Experiment gives Ta (mean free path 1000 nm) a superconducting temperature of 4.38 K.
Experiments find that Nb0.358Ti0.642 (alloy given as 48 wt% Ti) has a superconducting temperature of 9.5 K.
Experiment gives HfAs1.7Se0.2 (P4/nmm, PbFCl type) a superconducting temperature of 0.52 K.
Experiment gives Pb (zero field) a superconducting temperature of 7.18 K.
Experiment gives HoBa2Cu4O8 (orthorhombic) a superconducting temperature of 80 K.
Experiment gives LaO0.92F0.08FeAs a superconducting temperature of 23 K.
Experiments find that In has a superconducting temperature of 3.39 K.
Experiment gives YBa2Cu3O7 (ceramic, orthorhombic, onset; oxygen content 7-x) a superconducting temperature of 97 K.
Experiment gives Nb3Al (Pm-3n, A15, conductor, laser/electron beam heated above 1800 C, large grains) a superconducting temperature of 18.3 K.
Experiment gives Mo2C (orthorhombic) a superconducting temperature of 4 K.
Experiment gives Y0.5Pr0.5Ba2Cu3O7 (oxygen content 7-delta) a superconducting temperature of 34 K.
Experiment gives YbRh2Si2 (at zero field) a superconducting temperature of 0.002 K.
Experiments find that YBa2Cu3O7 (ceramic, zero resistance, sintered 24 h in O2 at 0.9 l/min) has a superconducting temperature of 86 K.
Experiment gives DyBa2Cu3O7 (nominal O7-δ) a superconducting temperature of 92.5 K.
Experiment gives BaFe1.8Co0.2As2 (at 10% of normal-state resistance, uniform regions) a superconducting temperature of 22.1 K.
Experiments find that Na2CsC60 (fcc, sample No. 1 of same nominal composition) has a superconducting temperature of 10.5 K.
Experiment gives C1.55W0.1Y0.9 (I-43d, D5c) a superconducting temperature of 14.8 K.
Experiments find that Nb (cubic) has a superconducting temperature of 9.2 K.
Experiment gives V3PN (Cmcm, filled Re3B type) a superconducting temperature of 5.6 K.
Experiment gives Nb0.25V0.75 a superconducting temperature of 3.87 K.
Experiment gives Hg2Ba2Ca2Cu3O10 (tetragonal, maximum reported Tc) a superconducting temperature of 45 K.
Experiments find that Bi4O4S3 (onset) has a superconducting temperature of 9 K.
Experiments find that BSr2Ca4Cu5O13 (tetragonal) has a superconducting temperature of 85 K.
Experiments find that Ti0.6V0.4 (bcc) has a superconducting temperature of 7 K.